formula & method & isomer shift [mm/s] \\
\hline
FeS2 (Pa-3, pyrite, relative to alpha-Fe; pyrite in untreated pyrite/pyrrhotite rock, for Fe) & experiment & 0.3 \\
YBa4Cu2.95Fe0.05O8.5 (1-4-3, vs bcc Fe at room temperature; doublet B; vacuum-annealed at 700 C, oxygen content nominal, for Fe, 298 K) & experiment & 0.35 \\
Gd2FeSbO7 (Fd-3m, powder, pyrochlore, relative to alpha-Fe, for Fe, 5 K) & experiment & 0.54 \\
(Pd0.5Ag0.5)0.99Fe0.01 (relative to metallic iron, for Fe, 298 K) & experiment & 0.22 \\
Fe3(PO4)2(H2O)8 (vivianite, vs room-temperature alpha-Fe; Fe2+ at M2; natural, partly oxidised, for Fe, 298 K) & experiment & 1.2 \\
Al2O3 (corundum, Fe2+ dopant in Al2O3, relative to Fe foil, for Fe) & experiment & 1.1 \\
FeGe (P213, cubic B20 (FeSi type), relative to iron, for Fe, 80 K) & experiment & 0.61 \\
Ba7CuFe6F34 (C2/m, relative to metallic iron, site 2 (4i), for Fe, 77 K) & experiment & 0.53 \\